Reported measurements

According to lab measurements, MnSiF6(H2O)6 (at 589 nm, greatest principal value) has a refractive index of 1.3742.

In the laboratory, PbF2 (at 406 nm, 291.65 K) shows a refractive index of 1.8155.

According to lab measurements, Co(NO3)2(H2O)6 (C2/c, at 589 nm, middle principal value) has a refractive index of 1.52.

In the laboratory, MnCO3 (at 589 nm, rhodochrosite, along c) shows a refractive index of 1.6.